| formula | Poisson's ratio, lab-measured |
|---|---|
| W (298 K) | 0.29 |
| Si3N4 (ceramic, hot pressed, 298 K) | 0.3 |
| TiB2 (polycrystal, purity > 98%, 296 K) | 0.11 |
| Ba6Er2Al4O15 (ceramic, about 96% dense ceramic, 298 K) | 0.18 |
| Ti (polycrystal, commercially typical pure metal) | 0.34 |
| Au (treated as isotropic solid) | 0.41 |
| SiO2 (amorphous, 298 K) | 0.17 |
| MgO (polycrystal, cubic, isotropic average from single-crystal data, 293 K) | 0.17 |
| Pt0.678Rh0.322 (20 wt% Rh, 1373 K) | 0.37 |
| Al (cubic, 298 K) | 0.35 |
| Al (electroplated, 298 K) | 0.33 |
| Pb (298 K) | 0.45 |